Experimental results

- CaF2 (Fm-3m, fluorite, mineral specific gravity): density (experimental) 3.2 g/cm³
- Bi2Te3 (298 K): density (experimental) 7.73 g/cm³
- SrS: density (experimental) 3.64 g/cm³
- Pt0.798Ir0.202: density (experimental) 21.61 g/cm³
- RuP2 (Pnnm, loellingite, 298 K): density (experimental) 6.26 g/cm³
- Al2(PO4)F2(OH)(H2O)7 (Fddd, fluellite, natural, Pleystein): density (experimental) 2.139 g/cm³
- K6BAl4Si6O20(OH)4Cl (kalborsite): density (experimental) 2.5 g/cm³
- CsZnYSe3 (orthorhombic, X-ray density, 153 K): density (experimental) 4.864 g/cm³
- HgTlTe2 (tetragonal, experimental density): density (experimental) 8.35 g/cm³
- Pb3(CO3)2(OH)2 (powder, specific gravity): density (experimental) 6.7 g/cm³
- NH4HSO4 (298 K): density (experimental) 1.8 g/cm³
- Pd (cubic close-packed): density (experimental) 12.04 g/cm³
- AgCd2GaS4 (orthorhombic, X-ray density): density (experimental) 4.7557 g/cm³
- Cd2GeO4 (Pnma, olivine): density (experimental) 6.4 g/cm³
- NaLiAl4Si2O10(OH)2 (ephesite): density (experimental) 2.984 g/cm³
- GdB6: density (experimental) 5.3 g/cm³
- C (Fd-3m, diamond, mineral specific gravity): density (experimental) 3.52 g/cm³
- Fe3O4 (Fd-3m, magnetite): density (experimental) 5.17 g/cm³
- FeTiO3 (R-3, ilmenite, from unit cell): density (experimental) 4.786 g/cm³
- K2WO4 (C2/m, monoclinic): density (experimental) 4.208 g/cm³
- Pb (Fm-3m, fcc, electrolytic, remelted and hammered, 293 K): density (experimental) 11.337 g/cm³
- MoC (hexagonal close-packed, theoretical density): density (experimental) 8.88 g/cm³
- Al2O3 (R-3c, sapphire, continuous filament): density (experimental) 3.97 g/cm³
- NaNO3 (293 to 298 K): density (experimental) 2.26 g/cm³
- PuC (Fm-3m, NaCl type): density (experimental) 13.58 g/cm³
- KPr(SO4)2 (P-1): density (experimental) 3.9 g/cm³
- ErSi (TlI type): density (experimental) 7.852 g/cm³
- ZrC0.97 (Fm-3m, B1): density (experimental) 6.59 g/cm³
- Fe2B (body-centered tetragonal): density (experimental) 7.43 g/cm³
- NaCaB5O9(H2O)8 (P-1, ulexite, calculated from X-ray cell): density (experimental) 1.959 g/cm³
- NaNO3 (R-3c, nitratite): density (experimental) 2.25 g/cm³
- SnO2: density (experimental) 7.02 g/cm³